The band gap is 3.2 eV for CdAlInS₄ and 1.95 eV for CdIn₂Se₂S₂.